Laboratory data

- NaMgF3: melting point (lab-measured) 1030 °C